According to lab measurements, Fe80B20 (amorphous, film, bulk magnetisation, 290 K) has a saturation magnetisation of 1.5 T. In the laboratory, Mn2.9Ga (I4/mmm, film, D0_22, on SrTiO3 (001), 300 K) shows a saturation magnetisation of 0.339 T. In the laboratory, Fe80B20 (amorphous, 0 K) shows a saturation magnetisation of 1.86 T. According to lab measurements, BaFe12O19 (M-type hexagonal ferrite, bulk, approximate) has a saturation magnetisation of 0.47 T. In the laboratory, BaSc0.4Fe11.6O19 (film, 2 um film on sapphire, lower than expected for bulk, 298 K) shows a saturation magnetisation of 0.37 T. According to lab measurements, HoFeO3 has a saturation magnetisation of 0.0091 T. In the laboratory, Fe82Zr2B16 (amorphous, spontaneous polarisation, metallic glass, 298 K) shows a saturation magnetisation of 1.5 T. According to lab measurements, Fe (0 K) has a saturation magnetisation of 2.195 T. In the laboratory, Fe (purified iron, 0.05% impurities) shows a saturation magnetisation of 2.15 T. According to lab measurements, Fe (99.8% industrial pure iron, 298 K) has a saturation magnetisation of 2.16 T. According to lab measurements, Ni (fcc, 300 K) has a saturation magnetisation of 0.609 T. In the laboratory, Fe0.562Ni0.438 (nominal 45 wt% Ni, annealed) shows a saturation magnetisation of 1.6 T. In the laboratory, CoFe2O4 (spinel) shows a saturation magnetisation of 0.58 T. In the laboratory, NdFe12B6 (SrNi12B6 type, metastable, 4.2 K) shows a saturation magnetisation of 1.01 T. In the laboratory, Co0.80Cr0.20 (P63/mmc, film, hcp) shows a saturation magnetisation of 0.276 T. According to lab measurements, Fe (ingot iron, commercial purity) has a saturation magnetisation of 2.14 T. In the laboratory, Ba2Co2Fe12O22 (Y-type hexaferrite) shows a saturation magnetisation of 0.233 T. In the laboratory, Ni81Fe19 (film, polycrystalline film) shows a saturation magnetisation of 1.01 T. According to lab measurements, Y2NdFe5O12 (Ia-3d, garnet) has a saturation magnetisation of 0.193 T. In the laboratory, MgO (film, approximate; as-deposited 62 nm polycrystalline film, defect-induced (Mg vacancy) ferromagnetism, not stoichiometric bulk, 300 K) shows a saturation magnetisation of 0.0188 T. According to lab measurements, Y3Fe5O12 (garnet, 293 K) has a saturation magnetisation of 0.174 T. According to lab measurements, Bi0.4Ca2.6Fe3.6V1.3In0.1O12 (garnet, 293 K) has a saturation magnetisation of 0.033 T. According to lab measurements, SmFe11Ti (spontaneous magnetic polarisation Js, 298 K) has a saturation magnetisation of 1.14 T. In the laboratory, Sr2FeMoO6 (tetragonal double perovskite, low temperature) shows a saturation magnetisation of 0.339 T. In the laboratory, Y3In0.2Fe4.8O12 (Ia-3d, garnet, 293 K) shows a saturation magnetisation of 0.185 T. According to lab measurements, FeBO3 (weak net magnetisation of antiferromagnet, 300 K) has a saturation magnetisation of 0.0115 T. According to lab measurements, NiFe2O4 (Fd-3m, spinel, 300 K) has a saturation magnetisation of 0.341 T. In the laboratory, Fe (Im-3m, bcc, 300 K) shows a saturation magnetisation of 2.145 T. In the laboratory, Fe3P (tetragonal, 293 K) shows a saturation magnetisation of 1.19 T. According to lab measurements, La2Fe14B (tetragonal R2Fe14B, 293 K) has a saturation magnetisation of 1.38 T. In the laboratory, Ni (commercial-purity nickel grade Ni6) shows a saturation magnetisation of 0.603 T. In the laboratory, CoFe2O4 (0 K) shows a saturation magnetisation of 0.597 T.